Gap
- lutetium nitride (LuN): 1.6 eV
- dimolybdenum nitride (Mo₂N): 0 eV